Measurements on V3O5 (P2/c, low-temperature monoclinic, V(11)-O(21), second of three, for V-O, 298 K) yield a bond length of 2 Å.

Measurements on AsS (realgar, average over 4 As sites, for As-As) yield a bond length of 2.6 Å.

By experiment, one obtains for K8Nb7P7O39 (P-1, shortest at Nb6 site, average structure of modulated phase, for Nb-O, 293 K) a bond length of 1.8 Å.

Measurements on CuH (P63mc, wurtzite, three basal bonds, for Cu-H) yield a bond length of 1.8 Å.